formula & method & elastic constant C11 [GPa] \\
\hline
K (298 K) & experiment & 3.71 \\
SiC (P63mc, 6H, 300 K) & experiment & 501 \\
LiH (adiabatic, 77 K) & experiment & 71.6 \\
C (P63/mmc, graphite, highly ordered pyrolytic graphite, in air, 298 K) & experiment & 1060 \\
RbTiOPO4 & experiment & 143 \\
Ti0.7163Cr0.2837 (β (bcc), brine quenched) & experiment & 159.1 \\
LiF (293 K) & experiment & 112 \\
Fe3O4 (Fd-3m, magnetite, spinel, 298 K) & experiment & 275 \\
CaO & experiment & 240 \\
Eu8Ga16Ge30 (298 K) & experiment & 99 \\
Ag (cubic, 298 K) & experiment & 122 \\
LiTaO3 (293 K) & experiment & 237.8 \\